Measured properties

By experiment, one obtains for BaLu2Se4 (Pnma, CaFe2O4 type) a density of 6.97 g/cm³.
By experiment, one obtains for NaEr(MoO4)2 (I41/a, tetragonal, theoretical density from crystal structure) a density of 5.59 g/cm³.
By experiment, one obtains for MgO (crystallised) a density of 3.636 g/cm³.
Measurements on Al2O3 (ceramic, 99.9% pure, fine-grained) yield a density of 3.9 g/cm³.
By experiment, one obtains for BaAl a density of 3.924 g/cm³.
Measurements on MgCO3 (R-3c, magnesite, at STP) yield a density of 3.01 g/cm³.
By experiment, one obtains for CsCdDyTe3 (orthorhombic, X-ray density) a density of 5.956 g/cm³.
By experiment, one obtains for Cu5LuSe4 (hexagonal, Cu5RTe4 type) a density of 6.75 g/cm³.